As measured, Si (for Ge) is found to have a diffusion prefactor D0 of 1535 cm²/s.